Measured properties

Tc (P63/mmc, A3) | lab-measured | Debye temperature 411 K
Cu (polycrystal, diffraction) | lab-measured | Debye temperature 306 K
NaCl | lab-measured | Debye temperature 307 K
Hf2Rh (Ti2Ni type, annealed 2 h at 1300 °C, calorimetric) | lab-measured | Debye temperature 178 K
Al (from low-temperature heat capacity, calorimetric) | lab-measured | Debye temperature 419 K
Zr (fitted to heat capacity near half the Dulong-Petit value, calorimetric) | lab-measured | Debye temperature 250 K
Al (diffraction, 298 K) | lab-measured | Debye temperature 395 K
FeF2 | lab-measured | Debye temperature 298 K
Hg (β) | lab-measured | Debye temperature 93 K
Mo (from elastic constants, T to 0 K, elastic) | lab-measured | Debye temperature 475 K
Au (from specific heat between half and 1.5 times theta, calorimetric) | lab-measured | Debye temperature 185 K
Nb3Ga (Pm-3n, A15, from above Tc) | lab-measured | Debye temperature 262 K
Sm (α, elastic, 0 K) | lab-measured | Debye temperature 169 K
Si (Fd-3m, diamond structure, from specific heat below 4 K, calorimetric) | lab-measured | Debye temperature 658 K
Cu (mean value fitted over the temperature range, calorimetric, 14 to 773 K) | lab-measured | Debye temperature 315 K
NaCl (fit of Debye model to heat capacity, calorimetric) | lab-measured | Debye temperature 281 K